Values from experiment

According to lab measurements, K2Co(SO4)2(H2O)6 (at 486 nm, monoclinic, least principal value) has a refractive index of 1.4861.
According to lab measurements, Mg(OH)2 (at 589 nm, in the basal plane) has a refractive index of 1.5662.
In the laboratory, Ca(UO2)2(VO4)2(H2O)4 (at 589 nm, middle principal value) shows a refractive index of 1.87.
According to lab measurements, CaCO3 (at 589 nm, aragonite, average for natural mineral, middle principal value) has a refractive index of 1.682.